Measured properties

## LiAlH4 (atomisation enthalpy at 298 K, 298.15 K)
Experimental results
cohesive energy: 1472.7 kJ/mol